Experiments find that Hg (solid) has a heat of fusion of 2.35 kJ/mol.

Experiment gives Fe3C (β) a heat of fusion of 51.46 kJ/mol.

Experiment gives Pr (cubic) a heat of fusion of 6.89 kJ/mol.

Experiment gives TaCl5 a heat of fusion of 41.6 kJ/mol.

Experiment gives KCl a heat of fusion of 25.5 kJ/mol.

Experiments find that Re2O7 has a heat of fusion of 64.2 kJ/mol.

Experiment gives Cd (hcp) a heat of fusion of 6.19 kJ/mol.

Experiments find that InSb has a heat of fusion of 47.6 kJ/mol.

Experiments find that SiO2 (cristobalite) has a heat of fusion of 8.51 kJ/mol.

Experiments find that LiClO4 has a heat of fusion of 29.29 kJ/mol.

Experiment gives Nb a heat of fusion of 29.3 kJ/mol.

Experiments find that As2O5 has a heat of fusion of 60 kJ/mol.

Experiments find that MnS has a heat of fusion of 26.1 kJ/mol.

Experiment gives Mg2SiO4 (forsterite) a heat of fusion of 142 kJ/mol.

Experiments find that LiClO4 has a heat of fusion of 20.9 kJ/mol.

Experiments find that WCl5 (C2/m) has a heat of fusion of 20.6 kJ/mol.

Experiments find that MnSiO3 has a heat of fusion of 66.9 kJ/mol.

Experiment gives CsSCN a heat of fusion of 6 kJ/mol.

Experiments find that BaI2 has a heat of fusion of 26.4 kJ/mol.

Experiments find that B2O3 has a heat of fusion of 23.03 kJ/mol.

Experiment gives As2O3 (octahedral) a heat of fusion of 24.89 kJ/mol.

Experiments find that Na2SO4 has a heat of fusion of 24.3 kJ/mol.

Experiments find that NbF5 has a heat of fusion of 12.1 kJ/mol.

Experiments find that NaFeO2 has a heat of fusion of 49.2 kJ/mol.